Values from experiment

MgAl2O4 (spinel, 298 K) by measurement -> density 3.6193 g/cm³
BaTiSi3O9 (P-6c2, benitoite) by measurement -> density 3.67 g/cm³